composition & method & thermal conductivity [W/(m K)] \\
\hline
SrTiO3 (lattice part, 1000 K) & experiment & 3.1 \\
Bi (in the basal plane, 194 K) & experiment & 13 \\
Ni (99.94% pure, 273 K) & experiment & 87.9 \\
Au (973 K) & experiment & 272 \\
U (high purity, 343 K) & experiment & 29.9 \\
Cu0.706Zn0.294 (brass with 30% Zn, taken as weight percent, 273 K) & experiment & 98.6 \\
P (black phosphorus, along zigzag) & experiment & 91 \\
MgAl2O4 (Fd-3m, ceramic, spinel, 7.7% porosity, 800 K) & experiment & 8.1 \\
SiO2 (cristobalite) & experiment & 6.15 \\
TiB2 (ceramic, hot-pressed at 1700 C, no additive, 673 K) & experiment & 67.2 \\
ZrO2 (ceramic, 3-10% porosity, 293 K) & experiment & 2.09 \\
Sb (polycrystal, cast electrolytic, 83 K) & experiment & 44.4 \\
Bi (298 K) & experiment & 8 \\
SiC (ceramic, 1813 K) & experiment & 17 \\
CsBr (298 K) & experiment & 0.962 \\
Bi0.5Sb1.5Te3 (lattice part, along c, 300 K) & experiment & 0.49 \\
FeSb2 (20 K) & experiment & 500 \\
Ga2O3 (Mg-doped, 1473 K) & experiment & 8 \\
Ar (solid, solid near melting point) & experiment & 0.297 \\
TiO2 (approximate value, 1473 K) & experiment & 3.3 \\
V (1000 K) & experiment & 38.6 \\
Si (Fd-3m, diamond, 298 K) & experiment & 126 \\
TiO2 (ceramic, approximate, 373 K) & experiment & 6.5 \\
Si (amorphous, film, electron-beam evaporated, 227 nm thick, 300 K) & experiment & 1.5 \\
Ga (alpha, along a, 293 K) & experiment & 88.4 \\
Ru0.25Pd0.25Fe0.25Ni0.25Sb3 (Im-3, skutterudite, lattice part) & experiment & 2.4 \\
C (monolayer, graphene, suspended, exfoliated, 44 um hole, in the basal plane, 660 K) & experiment & 630 \\
MgAl2O4 (spinel, 373 K) & experiment & 13.8 \\
C (Fd-3m, film, diamond, PECVD diamond coating) & experiment & 1100 \\
ZrH1.66 (face-centred cubic, 663 K) & experiment & 18.5 \\
Ge0.5Si0.5 (296 K) & experiment & 8.3 \\
Ni (near room temperature) & experiment & 90.7 \\